formula, source, density [g/cm³]
UO3, measured, 7.27